Values from experiment

- Mg5(SiO4)2F2 (P21/c, at 589 nm, chondrodite, synthetic, greatest principal value): refractive index (experimental) 1.6